Values from experiment

## WV2O7 (monoclinic)
Measured results
unit cell: a = 24.4 Å, b = 7.44 Å, c = 3.95 Å

## Ag2Te (cubic)
Measured results
unit cell: a = 5.29 Å